Measured properties

composition, source, transition pressure [GPa]
"Gd (cF4 (Cu type), to hR8 (Pr type), 298 K)", lab-measured, 33
"SiO2 (quartz, to stishovite, on heating under pressure, approximate, 800 K)", lab-measured, 18
"Sb (monoclinic Sb II, to bcc Sb III)", lab-measured, 28
"CsBr (Pm-3m, B2, to tetragonal, approximate)", lab-measured, 53